Laboratory data

compound	density (lab-measured) [g/cm³]
Zr (hcp)	6.55